Experimental results

Experiments find that Ba6La2Al1.5Fe2.5O15 (P63mc) has a unit cell of a = 11.81 Å, c = 7.1 Å.
Experiments find that KO2 (I4/mmm, tetragonal, C11a type, face-centred tetragonal cell) has a unit cell of a = 5.72 Å, c = 6.72 Å.
Experiment gives Al2SiO5 (kyanite, 673 K) a unit cell of a = 7.14 Å, b = 7.87 Å, c = 5.6 Å.
Experiments find that Nb0.6Ru0.4 (body-centred tetragonal) has a unit cell of a = 3.15 Å, c = 3.22 Å.
Experiment gives AgGaGe5Se12 (orthorhombic) a unit cell of a = 12.41 Å.
Experiments find that Bi7Te3 (R-3m, hedleyite) has a unit cell of c = 118.8 Å.
Experiment gives La0.3Sr0.7Ti0.4Co0.6O3 (Pm-3m, powder, cubic perovskite, 1173 K) a unit cell of a = 3.94 Å.
Experiment gives FeOOH (δ, hexagonal) a unit cell of a = 2.94 Å, c = 4.49 Å.